Laboratory data

By experiment, one obtains for Au (temperature scale fixed point) a melting point of 1060 °C.